Table 8. Band gap of some solids
Material	Eg (eV)
Tl₄GeSe₄	1.6
Tl₂Te₃	0.7
TlBr	2.68
TlPbI₃	2.3